- Rb (value at absolute zero): Debye temperature (experimental) 54 K
- Be (from liquid-helium-range heat capacity, calorimetric): Debye temperature (experimental) 1440 K
- NbC (per gram-atom of alloy, elastic): Debye temperature (experimental) 742 K
- KCoF3 (Pm-3m, perovskite, Hill average of measured single-crystal constants, elastic, 298 K): Debye temperature (experimental) 439 K
- Li (low-temperature limit where available, calorimetric): Debye temperature (experimental) 369 K
- Ti (approximate value): Debye temperature (experimental) 430 K
- BaF2 (Fm-3m, fluorite, from room-temperature elastic constants, elastic, 298 K): Debye temperature (experimental) 280.8 K
- Cu (limit T to 0 K, elastic, 0 K): Debye temperature (experimental) 344.4 K
- GdBa2Cu3O7 (nominal O7-δ, calorimetric): Debye temperature (experimental) 374 K
- C (Fd-3m, diamond, from T-cubed law below 20 K, calorimetric): Debye temperature (experimental) 2230 K
- C (Fd-3m, diamond, chosen to fit specific heat at 100-300 K, calorimetric, 100 to 300 K): Debye temperature (experimental) 1850 K
- Ag (Fm-3m, fcc): Debye temperature (experimental) 227 K